Measured properties

SiC (abrasive grit) by measurement -> Vickers hardness 30 GPa
Ag (annealed) by measurement -> Vickers hardness 0.28 GPa
MoS2 ((001) face, hexagonal, microhardness, basal plane) by measurement -> Vickers hardness 0.3136 GPa
HfC (cubic) by measurement -> Vickers hardness 26 GPa
LaB6 (Pm-3m, approximate) by measurement -> Vickers hardness 27.7 GPa
Ti3AlC2 (polycrystal, 312 MAX phase, 300 N load, 25 um grains) by measurement -> Vickers hardness 3.5 GPa
WC (ceramic) by measurement -> Vickers hardness 18 GPa
TaC (ceramic, micro-hardness) by measurement -> Vickers hardness 17 GPa
Cu by measurement -> Vickers hardness 0.4 GPa
NdPO4 (P21/c, ceramic, monazite, approximate) by measurement -> Vickers hardness 4.6 GPa
V (bcc, Meyer hardness, 1.08 HV, load about 2 N) by measurement -> Vickers hardness 0.864 GPa
HfN1.00 (Fm-3m, B1 (NaCl), 300 K) by measurement -> Vickers hardness 15.9 GPa
Ti3GeC2 (polycrystal) by measurement -> Vickers hardness 2.2 GPa
W2B5 by measurement -> Vickers hardness 26.5 GPa
Co (hcp, Meyer hardness, 1.08 HV, load about 2 N) by measurement -> Vickers hardness 1.836 GPa
Al2O3 (ceramic, α, 99.8% pure, 0.2% porosity, 3 um grains, 1000 g load) by measurement -> Vickers hardness 15 GPa
BN (F-43m, cubic) by measurement -> Vickers hardness 62 GPa
Al6Si2O13 (ceramic, mullite, dense ceramic, 1273 K) by measurement -> Vickers hardness 10 GPa
Al2O3 (polycrystal, minimum versus grain size, 100 um grains, 0.5 kg load, 298 K) by measurement -> Vickers hardness 17 GPa
BN (polycrystal, cubic, hot shock-consolidated 40-50 um powder, load 4.9 or 9.8 N) by measurement -> Vickers hardness 53 GPa
ZrO2 by measurement -> Vickers hardness 11.76 GPa
TiC (Fm-3m, (001) face, rocksalt, along [100], 298 K) by measurement -> Vickers hardness 25.48 GPa
NaCl (approximate, 298 K) by measurement -> Vickers hardness 0.2 GPa
BAs (F-43m, zincblende) by measurement -> Vickers hardness 22 GPa